Values from experiment

When Sc (heat of sublimation at 25 C, 298 K) is measured, the cohesive energy is 376 kJ/mol. Researchers measured V (enthalpy of atomization) and found that its cohesive energy is 514 kJ/mol. When B (atomization enthalpy at 25 C, 298 K) is measured, the cohesive energy is 565 kJ/mol. When Y (hexagonal, standard enthalpy of atomization at 298 K, 298 K) is measured, the cohesive energy is 424.7 kJ/mol. Researchers measured Ni (standard enthalpy of atomisation at 298.15 K, 298 K) and found that its cohesive energy is 429.7 kJ/mol. Researchers measured Ag (sublimation energy at 25 C, 298 K) and found that its cohesive energy is 299.2 kJ/mol. When Mg (heat of atomization) is measured, the cohesive energy is 147.7 kJ/mol. When Er (sublimation enthalpy to monatomic gas at 298 K, 298 K) is measured, the cohesive energy is 317.1 kJ/mol. When As (standard atomization enthalpy) is measured, the cohesive energy is 290 kJ/mol. When Zn (standard enthalpy of atomisation) is measured, the cohesive energy is 125 kJ/mol. When Zr (heat of sublimation) is measured, the cohesive energy is 610 kJ/mol. Researchers measured Sn (enthalpy of atomization from standard state, 298 K) and found that its cohesive energy is 302 kJ/mol. When MgSe is measured, the cohesive energy is 662 kJ/mol. Researchers measured Au (atomization enthalpy at 298 K, not 0 K, 298 K) and found that its cohesive energy is 368.2 kJ/mol. Researchers measured P (white, standard enthalpy of atomization) and found that its cohesive energy is 317 kJ/mol. Researchers measured Zn (enthalpy of atomisation at 298 K, from standard state, 298 K) and found that its cohesive energy is 130.42 kJ/mol. When Nd (dhcp, sublimation enthalpy at 298 K, 298 K) is measured, the cohesive energy is 327.6 kJ/mol. Researchers measured Tc (atomisation enthalpy at 298 K, 298 K) and found that its cohesive energy is 677 kJ/mol. When Pa (atomisation enthalpy at 298.15 K, 298 K) is measured, the cohesive energy is 607 kJ/mol. Researchers measured Gd (enthalpy of sublimation at 298 K, 298 K) and found that its cohesive energy is 397.5 kJ/mol. When Cs (bcc) is measured, the cohesive energy is 77.6 kJ/mol. Researchers measured Nb (enthalpy of atomization at room temperature, 298 K) and found that its cohesive energy is 733 kJ/mol. When Zn (standard enthalpy of atomization) is measured, the cohesive energy is 131 kJ/mol. Researchers measured Th (enthalpy of vaporization at 25 C, 298 K) and found that its cohesive energy is 598 kJ/mol. Researchers measured Po (enthalpy of formation of monatomic gas at 298 K, 298 K) and found that its cohesive energy is 146 kJ/mol. When Be (P63/mmc, hcp) is measured, the cohesive energy is 321.96 kJ/mol. When Co (enthalpy of atomisation, 298 K) is measured, the cohesive energy is 425 kJ/mol. When Y (enthalpy of sublimation) is measured, the cohesive energy is 425 kJ/mol. Researchers measured Cs (enthalpy of atomization at 25 C, 298 K) and found that its cohesive energy is 78.2 kJ/mol. Researchers measured As (enthalpy of atomisation at 298 K, 298 K) and found that its cohesive energy is 302.5 kJ/mol. When Ga (sublimation enthalpy at standard temperature, 298 K) is measured, the cohesive energy is 286.2 kJ/mol. When Sr (enthalpy of atomisation at 298 K, from standard state, 298 K) is measured, the cohesive energy is 163.6 kJ/mol.